Experimental results

| composition | refractive index, experimental |
|---|---|
| Li2K10Si7O20 (at 589 nm, greatest principal value) | 1.555 |